Laboratory data

composition	density (lab-measured) [g/cm³]
MgV3O8 (orthorhombic, calculated from X-ray cell)	3.42
CuTmSe2 (P-3, trigonal)	7.04
Y (293 K)	4.475
Be3Al2Si6O18 (P6/mcc, beryl, natural emerald)	2.69